Reported measurements

- TiN (standard value derived from vapor measurements): formation enthalpy (lab-measured) -345.4 kJ/mol